Experimental results

Experiments find that GaAs (2e+17 carriers per cm³, n-type, with In) has a Schottky barrier for electrons of 0.72 eV.
Experiments find that Si (n-type Si, contact is silicide formed by reaction of the metal, with W) has a Schottky barrier for electrons of 0.65 eV.
Experiments find that GaAs (film, MBE-grown GaAs, with Cu, 298 K) has a Schottky barrier for electrons of 0.935 eV.
Experiments find that GaAs ((110) face, n-type, AC surface, with Ag, 300 K) has a Schottky barrier for electrons of 0.93 eV.